formula & method & refractive index \\
\hline
Ca8H2(PO4)6(H2O)5 (at 589 nm, octacalcium phosphate, triclinic, least principal value) & experiment & 1.576 \\
NaMnPO4 (at 589 nm, natrophilite, natural mineral, minor Fe for Mn, middle principal value) & experiment & 1.674 \\
Fe2TiO5 (Cmcm, at 671 nm, pseudobrookite, natural crystal, greatest principal value) & experiment & 2.42 \\
Ge (at 190 nm, bulk sample) & experiment & 1.07 \\
PbNb4O11 (at 457.9 nm, middle principal value) & experiment & 2.4766 \\
Al2SiO4F2 (at 589 nm, topaz, natural, 20.37% F, 0.19% water, greatest principal value) & experiment & 1.6176 \\
Mg3(PO4)2(H2O)8 (C2/c, at 589 nm, bobierrite, middle principal value) & experiment & 1.52 \\
NH4UO2PO4(H2O)3 (at 589 nm, middle principal value) & experiment & 1.585 \\
MnS2 (at 852 nm) & experiment & 2.634 \\
TiO2 (P42/mnm, at 589 nm, rutile, synthetic, Verneuil-grown, along c) & experiment & 2.9 \\
Sn (at 668 nm, bulk metal) & experiment & 1.418 \\
P2O5 (at 589 nm, S form, in the basal plane) & experiment & 1.599 \\
TiO2 (P42/mnm, rutile, average) & experiment & 2.72 \\
TiO2 (P42/mnm, at 589 nm, rutile, natural mineral, in the basal plane) & experiment & 2.62 \\
Mg (red light) & experiment & 0.4 \\
CaBa(CO3)2 (at 589 nm, alstonite, natural crystal, Alston, greatest principal value) & experiment & 1.672 \\
CaFe2H8(AsO4)2(MoO4)5(H2O)10 (at 589 nm, betpakdalite, least principal value) & experiment & 1.809 \\
KI (nominal over transparency range) & experiment & 1.64 \\
Fe3(PO4)2(H2O)8 (vivianite, yellow light, middle principal value) & experiment & 1.592 \\
Al (film, at 400 nm, evaporated on glass, annealed or aged) & experiment & 0.4 \\
InP (at 1000 nm, 298 K) & experiment & 3.3265 \\
LiTaO3 (at 589.3 nm, in the basal plane, 293 K) & experiment & 2.1862 \\
Ba2(AlO2)4(SiO2)6(H2O)8 (at 589 nm, edingtonite, middle principal value) & experiment & 1.553 \\
MgTiO3 (R-3, at 589 nm, geikielite, along c) & experiment & 1.95 \\
CsH2AsO4 (at 1064.2 nm, along c, 298 K) & experiment & 1.533 \\
NaH2AsO4(H2O) & experiment & 1.538 \\
Ge (infrared, over 1.8-20 um) & experiment & 4 \\
CaCO3 (Pnma, at 589 nm, aragonite, mean over directions) & experiment & 1.632 \\
NH4Fe(SO4)2(H2O)12 (at 589 nm, cubic, 298 K) & experiment & 1.4854 \\
ZrSiO4 (at 589 nm, zircon, in the basal plane, 298 K) & experiment & 1.923 \\
La(OH)3 (at 589 nm) & experiment & 1.76 \\
InP (at 600 nm) & experiment & 3.44 \\